{"formula": "PbSO4 (approximate)", "source": "measured", "melting point [°C]": 1080}
{"formula": "Pb7S2Br10 (hexagonal, incongruent)", "source": "measured", "melting point [°C]": 381}
{"formula": "Se6S2", "source": "measured", "melting point [°C]": 122}
{"formula": "RbBO2", "source": "measured", "melting point [°C]": 860}
{"formula": "K3ZrF7", "source": "measured", "melting point [°C]": 923}
{"formula": "SiO2 (high cristobalite (α-cristobalite in the source's naming))", "source": "measured", "melting point [°C]": 1710}
{"formula": "PuBe13", "source": "measured", "melting point [°C]": 1600}
{"formula": "Pr2Fe14B (incongruent, peritectic formation temperature)", "source": "measured", "melting point [°C]": 1140}
{"formula": "NaOH", "source": "measured", "melting point [°C]": 318}
{"formula": "KCoF3", "source": "measured", "melting point [°C]": 1030}
{"formula": "Mo2C (P63/mmc, hexagonal close-packed L'3)", "source": "measured", "melting point [°C]": 2480}
{"formula": "TaB2 (P6/mmm, AlB2 type)", "source": "measured", "melting point [°C]": 3150}
{"formula": "K4CdBr6", "source": "measured", "melting point [°C]": 325}
{"formula": "SeF6 (triple point, 1500 Torr)", "source": "measured", "melting point [°C]": -35}
{"formula": "Ti5Si4 (incongruent)", "source": "measured", "melting point [°C]": 1920}
{"formula": "Np", "source": "measured", "melting point [°C]": 640}
{"formula": "V2C (incongruent)", "source": "measured", "melting point [°C]": 2190}
{"formula": "Hg2Cl2 (under pressure)", "source": "measured", "melting point [°C]": 543}
{"formula": "Sc2O3 (Cr-doped)", "source": "measured", "melting point [°C]": 2400}
{"formula": "TiO (Fm-3m, NaCl type)", "source": "measured", "melting point [°C]": 1760}
{"formula": "Fe2B (I4/mcm, CuAl2 type)", "source": "measured", "melting point [°C]": 1410}
{"formula": "ZnCl2", "source": "measured", "melting point [°C]": 326}
{"formula": "Ce(ClO4)3(H2O)9", "source": "measured", "melting point [°C]": 107}
{"formula": "Cr5B3 (tetragonal)", "source": "measured", "melting point [°C]": 1900}